{"formula": "MoSi2 (I4/mmm, polycrystal, C11b, hot-pressed at 1920 C, grain size 31.9 um)", "source": "measured", "Vickers hardness [GPa]": 8.92}
{"formula": "Al2O3 (ceramic, HV30, >99% dense, spark plasma sintered)", "source": "measured", "Vickers hardness [GPa]": 16.3}
{"formula": "Al (HV5, 99.99% purity, after 10 dilatometer heating cycles)", "source": "measured", "Vickers hardness [GPa]": 0.129}
{"formula": "Fe40Ni38Mo4B18 (amorphous, Meyer hardness, 1.08 HV)", "source": "measured", "Vickers hardness [GPa]": 7.992}
{"formula": "CaF2 (298 K)", "source": "measured", "Vickers hardness [GPa]": 1.8}
{"formula": "BeO (polycrystal, minimum versus grain size, 100 um grains, 1-2 kg load, 298 K)", "source": "measured", "Vickers hardness [GPa]": 8}
{"formula": "Rh (99.6% pure, vacuum annealed 1.5 h at 1600 C, 1273 K)", "source": "measured", "Vickers hardness [GPa]": 0.51}
{"formula": "Sr", "source": "measured", "Vickers hardness [GPa]": 0.14}
{"formula": "Mg2Si", "source": "measured", "Vickers hardness [GPa]": 5.6}
{"formula": "TiC (298 K)", "source": "measured", "Vickers hardness [GPa]": 32}
{"formula": "Al2O3 (ceramic, HV 0.5 load, purity above 99.9 wt%, 298 K)", "source": "measured", "Vickers hardness [GPa]": 19.3}
{"formula": "TiN", "source": "measured", "Vickers hardness [GPa]": 18}
{"formula": "Zr2PbC (polycrystal, 211 MAX phase, load 10 N)", "source": "measured", "Vickers hardness [GPa]": 3.2}
{"formula": "Cu", "source": "measured", "Vickers hardness [GPa]": 0.369}
{"formula": "Cr2AlC (polycrystal, 99% dense, 2 um grains)", "source": "measured", "Vickers hardness [GPa]": 6.4}
{"formula": "Nb4AlC3 (ceramic, hot pressed)", "source": "measured", "Vickers hardness [GPa]": 2.6}
{"formula": "SiC (ceramic, commercial armour ceramic, density 3.16 g/cm3)", "source": "measured", "Vickers hardness [GPa]": 23}
{"formula": "BaZrO3 (cubic perovskite)", "source": "measured", "Vickers hardness [GPa]": 5}
{"formula": "B4C", "source": "measured", "Vickers hardness [GPa]": 48.804}
{"formula": "MgAl2O4 (Fd-3m, ceramic, spinel, spark plasma sintered at 1400 C)", "source": "measured", "Vickers hardness [GPa]": 15.1}
{"formula": "MoS2 ((001) face, hexagonal, basal plane)", "source": "measured", "Vickers hardness [GPa]": 0.303}
{"formula": "Si3N4 (ceramic, hot-pressed, 10 vol% Al2O3+Y2O3 sintering additives, 0.84% porosity)", "source": "measured", "Vickers hardness [GPa]": 19.9}
{"formula": "TiC", "source": "measured", "Vickers hardness [GPa]": 30.3}
{"formula": "(ZrO2)0.97(Y2O3)0.03 (ceramic, tetragonal, load 100 N, TZP ceramic 1, 298 K)", "source": "measured", "Vickers hardness [GPa]": 13}